FeS2 (Pa-3, pyrite, 301 K) | measured | elastic constant C11 385.4 GPa
FeS2 (pyrite, 573 K) | measured | elastic constant C11 375.4 GPa
LiBr (cubic, 298 K) | measured | elastic constant C11 39.4 GPa
NaBrO3 (298 K) | measured | elastic constant C11 54.5 GPa
Cu (adiabatic, 0 K) | measured | elastic constant C11 176.2 GPa
CdS | measured | elastic constant C11 85.8 GPa
Pt | measured | elastic constant C11 347 GPa
Pb (rounded, listed as longitudinal stiffness, 298 K) | measured | elastic constant C11 50 GPa
LiF (Fm-3m, NaCl structure) | measured | elastic constant C11 113 GPa
PbS | measured | elastic constant C11 139 GPa
SrO (160 K) | measured | elastic constant C11 176.2 GPa
Pr | measured | elastic constant C11 49.4 GPa